Experimental results

## Si (diamond, zero-pressure value from quadratic fit)
Lab-measured results
zone-centre TO phonon: 518.6 cm⁻¹

## Si (isotopically enriched 29Si, degenerate TO/LO, 298 K)
Lab-measured results
zone-centre TO phonon: 512.3 cm⁻¹